composition	melting point (experimental) [K]
VC	2972
Mg (hexagonal)	921
Ni (β)	1725
Cs2O	763.15
Kr (cubic closest-packed)	117
BaAl2Si2O8 (hexagonal)	1990
TiN (Fm-3m, NaCl structure)	3200
Cs2O (anti-CdCl2 type)	763
NbC (face-centred cubic)	3773
Cu3P (Cu3As type, hexagonal)	1295
LiTh2(AsO4)3 (incongruent)	1533
P4S7	581.15
Ce (δ, bcc)	1071
UAl3	1623
TbB12 (incongruent)	2473
S (molecular S8)	392